[lab-measured] Na5CrF2(PO4)2 (P3, shorter of two Cr-F bonds, for Cr-F): bond length = 1.91 Å
[lab-measured] CaMnSiO4 (olivine, shortest, M(1)-O(2), for Mn-O): bond length = 2.166 Å
[lab-measured] Tl2Ba2CaCu2O8 (I4/mmm, powder, short bonds, disordered oxygen in TlO layer, for Tl-O): bond length = 2 Å
[lab-measured] KZnF3 (Pm-3m, cubic perovskite, for K-F): bond length = 2.867 Å
[lab-measured] FeSe (P63/mmc, NiAs type, for Fe-Fe): bond length = 2.92 Å
[lab-measured] Ca4AlSi(SO4)F13(H2O)12 (Fd-3, chukhrovite, for Ca-O): bond length = 2.414 Å
[lab-measured] Ge (Fd-3m, diamond, for Ge-Ge): bond length = 2.43 Å
[lab-measured] Ho3Fe5O12 (Ia-3d, garnet, longer of two R-O distances, for Ho-O, 673 K): bond length = 2.436 Å